Laboratory data

Q: What static permittivity has been measured for Li2Mg2(WO4)3 (ceramic, at microwave frequency)?
A: 8.2.

Task: give the experimental result for AlAs (zincblende, 298 K).
Answer: static permittivity 10.1

Q: What static permittivity has been measured for PbS (galena, from infrared data, 298 K)?
A: 200.

Q: What static permittivity has been measured for GaAs (F-43m, zincblende, 300 K)?
A: 12.5.

Q: What static permittivity has been measured for Ba3LaNb3O12 (ceramic, at 6.76 GHz)?
A: 48.3.

Q: What static permittivity has been measured for SiO2 (amorphous, fused silica, at 1 kHz)?
A: 4.

Q: What static permittivity has been measured for CsH3(SeO3)2 (tensor component eps11, at 100 kHz, 273 K)?
A: 80.

Q: What static permittivity has been measured for BaMg0.167Ta0.333Ti0.5O3 (ceramic, at 4.1 GHz)?
A: 76.6.

Task: give the experimental result for PbTiO3 (film, sputtered on Pt at 630 C, 298 K).
Answer: static permittivity 110

Task: give the experimental result for Sr0.48Ba0.52Nb2O6.
Answer: static permittivity 385

Q: What static permittivity has been measured for Pb0.95(Ag0.025Bi0.025)(Zr0.52Ti0.48)O3 (ceramic, poled, eps33 at constant stress)?
A: 1580.

Task: give the experimental result for Si3N4 (ceramic, at 8.5 GHz, 298 K).
Answer: static permittivity 8.63

Q: What static permittivity has been measured for BaSO4 (barite, radio frequencies, natural mineral, along c)?
A: 7.88.

Q: What static permittivity has been measured for ZnO (P63mc, wurtzite)?
A: 8.2.

Q: What static permittivity has been measured for PbMg0.2367Nb0.4733Ti0.29O3 ([001] poled, free (constant stress), perpendicular to poling, in the basal plane)?
A: 1560.

Q: What static permittivity has been measured for LiTaO3 (along a)?
A: 53.